Measured properties

By experiment, one obtains for CdTe an electronic permittivity of 7.21.

Measurements on Sb2Se3 (Sb2S3 type, along c, 300 K) yield an electronic permittivity of 15.1.